Values from experiment

compound, source, heat capacity [J/(mol K)]
V2O3 (298.15 K), lab-measured, 101
Na2O2 (298 K), lab-measured, 89